formula & method & interstitial migration energy [eV] \\
\hline
Ni (for Ni) & experiment & 0.14 \\
AgBr (approximate, collinear interstitialcy mechanism, for Ag) & experiment & 0.1 \\
AgBr (migration enthalpy, for Ag) & experiment & 0.278 \\
BaF2 (for F) & experiment & 0.72 \\
Si (indirect, from kick-out model analysis, for Si) & experiment & 1.2 \\
UO2 (Fm-3m, fluorite, for O) & experiment & 1.3 \\
AgCl (for Ag, 433 to 653 K) & experiment & 0.055 \\
CaF2 (for F) & experiment & 0.7 \\
AgCl (noncollinear interstitialcy motion, for Ag) & experiment & 0.1 \\
PbF2 (Fm-3m, β, fluorite, 100 ppm La3+ doped, for F) & experiment & 0.48 \\
Cu (approximate, neutron-irradiated, stage I annealing near 20 K, for Cu) & experiment & 0.1 \\
Cu (stage I interstitial, for Cu) & experiment & 0.12 \\
Cu (free migration in recovery Stage Ie after electron irradiation, for Cu) & experiment & 0.12 \\
Cu (approximate, low-temperature recovery step attributed to interstitials, for Cu) & experiment & 0.1 \\
Fe (approximate value, self-interstitial, for Fe) & experiment & 0.3 \\
SrF2 (Fm-3m, fluorite, for F) & experiment & 0.75 \\
Ag0.9186Zn0.0814 (self-interstitial in solid solution) & experiment & 0.46 \\
Si (neutral self-interstitial, boron-implanted, for Si, 540 to 600 K) & experiment & 1.5 \\
AgI (hexagonal, for Ag, in the basal plane) & experiment & 0.29 \\
Fe (for Fe) & experiment & 0.26 \\
SrF2 (Fm-3m, fluorite, anion interstitial motion enthalpy, for F) & experiment & 0.8 \\
Si (split interstitial, for Si) & experiment & 0.85 \\
Fe (bcc, self-interstitial, stage I(D+E), electron-irradiated dilute Fe-Ni, for Fe) & experiment & 0.33 \\